composition	electron mass (measured) [m_e]
InP (F-43m, zincblende, 300 K)	0.0796
Ge (longitudinal)	1.52
CdSe (average over x, y, z directions, 300 K)	0.13
AlAs (density-of-states, X minimum)	0.71
SiC (P63mc, 4H, density-of-states)	0.39
Si (density-of-states)	0.328
BaO (polaron, 500 to 700 K)	0.86
GaN (P63mc, wurtzite)	0.22